| compound | density [g/cm³], measured |
|---|---|
| CdS (α (hexagonal)) | 4.82 |
| Gd2(SO3)3(H2O)3 (triclinic, directly measured density) | 3.78 |
| P (violet, crystalline, given as specific gravity) | 2.34 |
| Fe3O4 (Fd-3m, magnetite, spinel, from specific gravity) | 5.2 |
| PbSe (clausthalite, specific gravity) | 8.1 |
| Ni | 8.75 |
| PuO2 (theoretical (full) density) | 11.46 |
| Ta (293 K) | 17 |
| AuSn2 (ε, orthorhombic) | 10.07 |
| MoS2 (molybdenite, synthetic) | 5.06 |
| Cu (291 K) | 8.936 |
| NH4H2PO4 (I-42d, H2_2 tetragonal) | 1.803 |
| Mg0.9490Li0.0510 (hexagonal, 298 K) | 1.6815 |
| Ti (Im-3m, β, 1173 K) | 4.32 |
| AlN (film, hexagonal 6mm) | 3.27 |
| Ga(H2O)6(NO3)3(H2O)3 (monoclinic, calculated from X-ray cell) | 1.886 |
| Mn (293 K) | 7.42 |
| Pb(ReO4)2 | 6.93 |
| Na3AlF6 (cryolite, printed as specific gravity) | 3 |
| SiC (cubic, whisker) | 3.21 |
| Ti | 4.507 |
| PbF2 (293 K) | 8.37 |
| U3Si | 15.6 |
| CaBa(CO3)2 (alstonite, natural, about 10% Sr on Ba site) | 3.72 |